{"formula": "In0.53Ga0.47As (GaAs-like mode)", "source": "lab-measured", "zone-centre LO phonon [meV]": 34}
{"formula": "ZnO (tunnel barrier in Zn/ZnO/Pb junction)", "source": "lab-measured", "zone-centre LO phonon [meV]": 72}
{"formula": "CdTe (80 K)", "source": "lab-measured", "zone-centre LO phonon [meV]": 21}
{"formula": "InN (P63mc, wurtzite, 298 K)", "source": "lab-measured", "zone-centre LO phonon [meV]": 73}
{"formula": "Ga0.38In0.62As (film, GaAs-like mode, 300 K)", "source": "lab-measured", "zone-centre LO phonon [meV]": 33}